Laboratory data

formula & method & static permittivity \\
\hline
Ba0.8Sr0.2La4Ti4O15 (ceramic, at microwave frequency) & experiment & 47 \\
Yb2BaCu0.5Zn0.5O5 (ceramic, microwave frequency) & experiment & 14 \\
HoFeO3 (orthoferrite, at 378 GHz, along c, 300 K) & experiment & 26 \\
Ca5Ta2TiO12 (Pnma, ceramic, orthorhombic perovskite, at microwave frequency, sintered at 1625 C) & experiment & 38 \\
Bi1.5ZnNb1.5O7 (film, pyrochlore, grown by pulsed laser deposition at about 100 C) & experiment & 70 \\
SrSO4 (orthorhombic, along [010], 298 K) & experiment & 18 \\
KNO3 (along a, 298 K) & experiment & 7 \\
Ga2O3 (C2/m, β, along perpendicular to (001), 298 K) & experiment & 12 \\
MgO (10^2 to 10^8 Hz, 298 K) & experiment & 9.7 \\
BaO (298 K) & experiment & 31 \\
PbNb2O6 (ceramic, PbNb2O6-based transducer ceramic, poled) & experiment & 280 \\
Bi3TiNbO9 (made by combustion synthesis) & experiment & 70 \\
Lu2O3 (film, cubic, thin film) & experiment & 12 \\
Al0.85Sc0.15N (film, c-axis oriented sputtered film, along c, 298 K) & experiment & 14 \\
AlN (P63mc, wurtzite, constant strain (clamped), along c) & experiment & 10 \\
SrSO4 (celestite, along c) & experiment & 8.3 \\
AlN (P63mc, wurtzite) & experiment & 9.2 \\
SiO2 (amorphous, at 100 MHz, clear silica glass, 293 K) & experiment & 3.8 \\
Al2O3 (ceramic, microwave substrate material) & experiment & 9.8 \\
Al2O3 (ceramic, alumina, at 14-50 GHz, 298 K) & experiment & 9.4 \\
Al2O3 (ceramic, 99.5% pure alumina) & experiment & 9.8 \\
BaTiO3 (ceramic, poled ceramic, along poling axis, along c, 298 K) & experiment & 1900 \\
Pb(Zn0.0667Nb0.1333Zr0.4Ti0.4)O3 (ceramic, perovskite, 0.3 wt% NiO doped, poled ceramic) & experiment & 1250 \\
(Pb(Fe0.6667W0.3333)O3)0.05(Pb0.45Ca0.55(Fe0.5Nb0.5)O3)0.95 (ceramic, microwave frequency) & experiment & 101 \\
KNbO3 (orthorhombic, unclamped, along a, 298 K) & experiment & 160 \\
LaAlO3 (rhombohedral perovskite) & experiment & 26 \\
CaSO4 (anhydrite, at about 100 MHz, along c) & experiment & 6.4 \\
Pb0.988(Ti0.48Zr0.52)0.976Nb0.024O3 (ceramic, poled, constant stress (free), along a) & experiment & 1730 \\
LiIO3 (point group 6, clamped, along c) & experiment & 6 \\
Zr0.72Y0.28O1.862 (cubic, 298 K) & experiment & 26 \\
AgGaS2 (I-42d, along c, 300 K) & experiment & 8.2 \\
CaCO3 (aragonite, natural crystal, Drensteinfurt, newer method, along a) & experiment & 9.8 \\